| composition | heat capacity [J/(mol K)], measured |
|---|---|
| Al (99.75% purity, 293 K) | 24.2 |
| Ni (mean over the range, 273 to 373 K) | 27.3 |
| S (273 K) | 22.8 |
| Mg2SiO4 (Pnma, forsterite, 298 K) | 117.9 |
| Np | 28.4 |
| Ge (298 K) | 23.41 |
| Sn (I41/amd, β, 298 K) | 26.3 |
| NbC0.88 (ordered state, 298.16 K) | 34.73 |
| PuSe (298 K) | 59.7 |
| Sm (column labelled Cv in source, 298 K) | 29.5 |
| Ir (mean over 0-100 C, 273 to 373 K) | 25.2 |
| Os (273 K) | 24.6 |
| ThN (298.15 K) | 44.9 |
| Th(SO4)2 (298 K) | 173.47 |
| Re (P63/mmc, hcp (A3), 293 K) | 25.9 |
| K4Fe(CN)6 (298 K) | 335.9 |
| HgS (F-43m, metacinnabar, 298 K) | 48.54 |
| CdS | 46.2 |
| SiO2 (amorphous, 298.15 K) | 44.35 |
| Mg2SiO4 (γ, 298 K) | 106.6 |
| MgSiO3 (P21/c, clinoenstatite, 298.15 K) | 82.12 |
| CuS (covellite, 298.15 K) | 47.64 |
| Li (Im-3m, bcc, 298 K) | 24.6 |
| Mg2SiO4 (powder, α, 300 K) | 120.04 |
| Al (typical engineering value) | 24.8 |
| Tm (from polynomial fit against temperature, 298 K) | 25.424 |
| CrSi2 (300 K) | 63.75 |
| CsI (298.15 K) | 52.59 |
| H2O (ice, 273.15 K) | 36.73 |
| Ca (mean over 0-100 C, 273 to 373 K) | 26.5 |
| USi3 (cubic) | 98.4 |
| CoO (Fm-3m, rock salt, 298 K) | 52.72 |